Laboratory data

[experimental] P (monolayer, black phosphorus, optical absorption): optical gap = 1.73 eV
[experimental] P (monolayer, phosphorene (black phosphorus), monolayer on SiO2/Si, excitonic emission peak, photoluminescence peak, 263 K): optical gap = 1.75 eV
[experimental] NaLa(WO4)2 (powder, scheelite type, UV-vis absorption): optical gap = 4.07 eV
[experimental] Fe2TiO5 (powder, heat treated at 1100 C, UV-Vis absorption cut-off): optical gap = 1.71 eV
[experimental] TiO2 (film, undoped film, from (F(R)E)^1/2 plot, diffuse reflectance): optical gap = 3.3 eV
[experimental] CuGaSe2 (film, Cu-poor, Cu:Ga:Se = 21.6:26.7:51.7, co-evaporated): optical gap = 1.69 eV
[experimental] SrCu2O2 (film, direct allowed, deposited at 350 C by spraying, Tauc plot): optical gap = 3.2 eV
[experimental] NiO (film, sputtered at 15.3% O2, annealed in oxygen at 600 C, optical transmission): optical gap = 3.85 eV